Laboratory data

composition, source, Néel temperature [K]
"UPdIn (P-62m, Fe2P type, onset of c-axis modulated structure; second transition at 8.5 K)", experimental, 21
"UAu2In (Fm-3m, MnCu2Al type)", experimental, 61
GdBa2Cu3O7 (oxygen content 7-y), experimental, 2.3
Cr7S8 (NiAs-Cd(OH)2 type), experimental, 125
CrN, experimental, 281.5
CuCrO2 (delafossite), experimental, 25
"NpAs2 (P4/nmm, ZrSiS type, ferromagnetic below 18 K)", experimental, 52
"LaMnO3 (orthorhombic, approximate, canted antiferromagnet)", experimental, 140